[experimental] Mo (second of two exponential terms, for Mo, 1360 to 2773 K): diffusion prefactor D0 = 140 cm²/s
[experimental] Si (for Tl, 1373 to 1611 K): diffusion prefactor D0 = 351 cm²/s
[experimental] CuZn (β, ordered, 45.65-48.1 at.% Zn, curved Arrhenius plot, linear approximation, for Zn, 653 to 723 K): diffusion prefactor D0 = 78000 cm²/s
[experimental] NaCl (for Sr): diffusion prefactor D0 = 0.0023 cm²/s
[experimental] Fe (polycrystal, α, for Ni, 953 to 1073 K): diffusion prefactor D0 = 1.3 cm²/s
[experimental] Fe (Im-3m, α, for H): diffusion prefactor D0 = 0.001 cm²/s
[experimental] AgMg (β, for Mg): diffusion prefactor D0 = 0.051 cm²/s
[experimental] NaAl11O17 (β-alumina, M+ self-diffusion, ideal formula, actual has excess M+, for Na, in the basal plane, 473 to 673 K): diffusion prefactor D0 = 0.00024 cm²/s